Researchers measured CrCl3(H2O)6 (green, [Cr(H2O)4Cl2]Cl.2H2O, 298 K) and found that its density is 1.835 g/cm³.

When Ti (hexagonal, 873 K) is measured, the density is 4.4366 g/cm³.

When Pu3Co (orthorhombic) is measured, the density is 14.76 g/cm³.

When Pt0.764Ni0.236 is measured, the density is 19.2 g/cm³.